Q: What Young's modulus has been measured for Si (Fd-3m, diamond, along [001])?
A: 130 GPa.

Task: give the experimental result for NbC (cubic face-centered).
Answer: Young's modulus 540 GPa

Task: give the experimental result for Zr (in tension).
Answer: Young's modulus 99.284 GPa

Task: give the experimental result for SiC (ceramic, mixed 4H/6H, powder with 0.98 wt% O, 3.12 g/cm3).
Answer: Young's modulus 434 GPa

Q: What Young's modulus has been measured for V (bcc)?
A: 125.53 GPa.

Q: What Young's modulus has been measured for MoSi2 (ceramic, about 5% porosity, sintered)?
A: 406.9 GPa.

Q: What Young's modulus has been measured for Pb (298 K)?
A: 23.17 GPa.

Q: What Young's modulus has been measured for Be2C (fibre, tensile modulus)?
A: 310 GPa.

Q: What Young's modulus has been measured for C (graphene, 2D nanosheet, in the basal plane)?
A: 1000 GPa.

Q: What Young's modulus has been measured for Te (hexagonal)?
A: 40 GPa.

Task: give the experimental result for Fe80P13C7 (amorphous).
Answer: Young's modulus 120 GPa

Q: What Young's modulus has been measured for W (film, 1 um film, annealed at 800 C)?
A: 340 GPa.

Task: give the experimental result for Al (293 K).
Answer: Young's modulus 68.7 GPa

Q: What Young's modulus has been measured for Mo?
A: 300 GPa.

Task: give the experimental result for SiC.
Answer: Young's modulus 427 GPa

Q: What Young's modulus has been measured for Pu (polycrystal, alpha, 298 K)?
A: 96.5 GPa.